{"formula": "C (diamond, CVD diamond)", "source": "lab-measured", "breakdown field [MV/cm]": 10}
{"formula": "Si3N4 (amorphous, film, PECVD film on GaN)", "source": "lab-measured", "breakdown field [MV/cm]": 1.5}
{"formula": "GaAs (F-43m, zincblende, approximate, 300 K)", "source": "lab-measured", "breakdown field [MV/cm]": 0.35}
{"formula": "ZrO2 (film, CVD, 30 nm thick, Al electrode, annealed 800 C O2 + HCl)", "source": "lab-measured", "breakdown field [MV/cm]": 4}
{"formula": "SiC (P63mc, 4H, approximate value)", "source": "lab-measured", "breakdown field [MV/cm]": 3}
{"formula": "KBr (dc, 0.014 cm thick, 298 K)", "source": "lab-measured", "breakdown field [MV/cm]": 0.82}
{"formula": "Si (doping 1e17 cm-3)", "source": "lab-measured", "breakdown field [MV/cm]": 0.6}
{"formula": "GaN (P63mc, 2H wurtzite, along a)", "source": "lab-measured", "breakdown field [MV/cm]": 3.75}
{"formula": "RbI (along [100], 300 K)", "source": "lab-measured", "breakdown field [MV/cm]": 0.5}
{"formula": "KI (optical-frequency field, bulk, uncertain up to 50%)", "source": "lab-measured", "breakdown field [MV/cm]": 5.9}
{"formula": "ThO2 (film, RF sputtered film)", "source": "lab-measured", "breakdown field [MV/cm]": 1}
{"formula": "ThO2 (thorianite)", "source": "lab-measured", "breakdown field [MV/cm]": 0.05}
{"formula": "BeO (ceramic, 99.5% purity substrate)", "source": "lab-measured", "breakdown field [MV/cm]": 0.14}
{"formula": "SiO2 (amorphous, film, thermal oxide grown on n-type 3C-SiC, 298 K)", "source": "lab-measured", "breakdown field [MV/cm]": 3}
{"formula": "Sc2O3 (film, at 5 mA/cm2, grown at low temperature on n-GaN, amorphous or polycrystalline)", "source": "lab-measured", "breakdown field [MV/cm]": 1.5}
{"formula": "ZrO2 (film, 100 nm thick film, 298 K)", "source": "lab-measured", "breakdown field [MV/cm]": 6}